Experiments find that SiC ((0001) face, 4H, ideality factor 1.6, with Ni) has a Schottky barrier for electrons of 1.25 eV.
Experiments find that SiC (P63mc, (000-1) face, 6H, n-type, C face, with Ti, 300 K) has a Schottky barrier for electrons of 1.09 eV.
Experiment gives Ge (with Al) a Schottky barrier for electrons of 0.5 eV.
Experiment gives GaAs (film, n-type Se-doped epilayer, Ti capped with Au, with Ti) a Schottky barrier for electrons of 0.72 eV.
Experiment gives GaAs ((110) face, n-type, AC surface, with Pt, 300 K) a Schottky barrier for electrons of 0.94 eV.
Experiments find that GaAs (n-type, Pt contact annealed to form PtAs2 at interface, with PtAs2, 298 K) has a Schottky barrier for electrons of 0.87 eV.
Experiment gives ZnO (film, effective barrier height, ideality factor 1.5, with Pd, 298 to 373 K) a Schottky barrier for electrons of 0.82 eV.
Experiment gives GaN (chemically cleaned, air-exposed surface, with Au) a Schottky barrier for electrons of 1.03 eV.